Task: give the experimental result for CaSO4(H2O)0.5 (β, 298 K).
Answer: heat capacity 124 J/(mol K)

Q: What heat capacity has been measured for S (crystalline, mean 0-100 C, 273 to 373 K)?
A: 22 J/(mol K).

Task: give the experimental result for Ge (Fd-3m, diamond, 300 K).
Answer: heat capacity 22 J/(mol K)

Q: What heat capacity has been measured for Au (298 K)?
A: 25 J/(mol K).

Q: What heat capacity has been measured for TiO2 (anatase)?
A: 57 J/(mol K).

Task: give the experimental result for Th.
Answer: heat capacity 27 J/(mol K)

Task: give the experimental result for Ca2SiO4 (β (larnite), 298.15 K).
Answer: heat capacity 129 J/(mol K)

Q: What heat capacity has been measured for Cu0.58Ni0.42 (293 K)?
A: 25 J/(mol K).